Q: What Young's modulus has been measured for Si (typical value)?
A: 160 GPa.

Task: give the experimental result for Fe (along [001]).
Answer: Young's modulus 125 GPa